compound & method & standard entropy [cal/(mol K)] \\
\hline
CeAl2 (298 K) & experiment & 25.87 \\